Measured properties

- Sn (body-centred tetragonal, for Sn-Sn): bond length (experimental) 3 Å
- Li (P63/mmc, A3 (hcp), shorter of two near-neighbour distances, for Li-Li, 78 K): bond length (experimental) 3.1 Å
- MgH2 (P42/mnm, rutile, four of the six bonds in the octahedron, for Mg-H): bond length (experimental) 2 Å
- XeF2(IF5) (I4/m, for Xe-F): bond length (experimental) 2 Å
- TeO2 (P41212, paratellurite, shorter of two distances, for Te-O): bond length (experimental) 1.9 Å
- CaCl2(H2O)6 (P321, for Ca-O): bond length (experimental) 2.5 Å
- Li7MnN4 (antifluorite superstructure (cP96), Mn(1) site, for Mn-N): bond length (experimental) 1.9 Å
- Mo6Te8 (rhombohedral, intracluster d2, shorter Mo-Mo bond in Mo6 octahedron, for Mo-Mo): bond length (experimental) 2.7 Å
- (NH4)2TeCl6 (Fm-3m, K2PtCl6 type, corrected for rigid-body thermal motion, for Te-Cl): bond length (experimental) 2.5 Å
- V (bcc, for V-V): bond length (experimental) 2.6 Å
- NdFS (for Nd-F): bond length (experimental) 2.5 Å
- IrAs3 (Im-3, CoAs3 type (skutterudite), for Ir-As): bond length (experimental) 2.4 Å
- Li(NH4)SO4 (mean over LiO4 tetrahedron, for Li-O): bond length (experimental) 1.9 Å
- Cu(N3)2 (Pnma, mean within first azide group, N(1) centre, for N-N): bond length (experimental) 1.2 Å
- LaCo0.5Ti0.5O2.91 (Pnma, powder, orthorhombic perovskite, reduced, oxygen-deficient; shortest bond, disordered Co/Ti site, for Co/Ti-O, 295 K): bond length (experimental) 2 Å
- Ni40Nb60 (amorphous, for Ni-Nb): bond length (experimental) 2.7 Å